Values from experiment

formula	density (experimental) [g/cm³]
HgTe (290 K)	8.081